Experiment gives Rb2Cr2O7 a melting point of 396 °C.